Laboratory data

compound & method & work function [eV] \\
\hline
Cu (Fm-3m, polycrystal, fcc) & experiment & 4.65 \\
In (polycrystal) & experiment & 4.09 \\
Nb ((116) face) & experiment & 3.95 \\
Er & experiment & 3.12 \\
Ta & experiment & 4 \\
SrTiO3 ((111) face, polished and annealed) & experiment & 5.2 \\
Rh (polycrystal) & experiment & 4.9 \\
GaN ((000-1) face, n-type, N-polarity, cleaned surface) & experiment & 3.3 \\
Nb (polycrystal, 2100 K) & experiment & 4.19 \\
NiO ((100) face, polished and annealed) & experiment & 4.65 \\
Al (approximate value) & experiment & 4.25 \\
Cr & experiment & 4.56 \\
ZrO2 (apparent (Richardson) work function, above 1700 K) & experiment & 3.12 \\
Mo ((110) face) & experiment & 4.95 \\
WSe2 ((0001) face, n-type, cleaved in UHV) & experiment & 4 \\
Rb (Im-3m, polycrystal, bcc) & experiment & 2.16 \\
C60 (film, multilayer film on various substrates) & experiment & 4.8 \\
C (graphite) & experiment & 4.4 \\
CaO (thermionic (Richardson) value of oxide emitter) & experiment & 1.77 \\
ZrSi2 & experiment & 4.1 \\
Mo (film, relative to Ag standard at 4.33 eV) & experiment & 4.22 \\
LaB6 (polycrystal, commonly quoted value, used for thermionic emission) & experiment & 2.88 \\
ScB2 (effective work function, 1080 to 1600 K) & experiment & 3.76 \\
CeB6 (film, from Richardson plot, thick coating) & experiment & 2.6 \\
Cr (bcc) & experiment & 4.6 \\
Ta2O5 & experiment & 5.2 \\
UB12 (extrapolated to 0 K from linear high-temperature dependence) & experiment & 2.89 \\
B (polycrystal, not well substantiated) & experiment & 4.45 \\
LaB6 ((100) face, effective work function, B/La 6 to 7, 1700 K) & experiment & 2.7 \\
Bi (polycrystal) & experiment & 4.35 \\
Sr & experiment & 2.76 \\
W (Im-3m, (110) face, bcc) & experiment & 5.3 \\